Q: What electron mass has been measured for PbSe (average weighted mass)?
A: 0.3 m_e.

Q: What electron mass has been measured for CdSe (hexagonal)?
A: 0.11 m_e.

Task: give the experimental result for GaN (293 K).
Answer: electron mass 0.22 m_e

Task: give the experimental result for AlAs (X valley, transverse, 300 K).
Answer: electron mass 0.19 m_e

Task: give the experimental result for GaAs (curvature mass at zone centre, 300 K).
Answer: electron mass 0.063 m_e

Q: What electron mass has been measured for SiC (P63mc, 6H, M-L direction, along c)?
A: 2 m_e.

Task: give the experimental result for InP.
Answer: electron mass 0.0795 m_e

Q: What electron mass has been measured for GaSb (4.2 K)?
A: 0.0412 m_e.

Task: give the experimental result for Hg0.851Cd0.149Te (1.5e+16 carriers per cm³, at Fermi level, degenerate n-type, 125 K).
Answer: electron mass 0.0082 m_e

Task: give the experimental result for Ag2O (Pn-3m).
Answer: electron mass 0.7 m_e

Q: What electron mass has been measured for GaAs (conduction band edge)?
A: 0.067 m_e.

Q: What electron mass has been measured for CdSe (P63mc, wurtzite)?
A: 0.112 m_e.